composition & method & standard entropy [J/(mol K)] \\
\hline
Te (hexagonal, 298 K) & experiment & 49.5 \\
SiO2 (α, 298.15 K) & experiment & 41.48 \\
Mg (298 K) & experiment & 33 \\
OsP2 (orthorhombic, 298 K) & experiment & 82.01 \\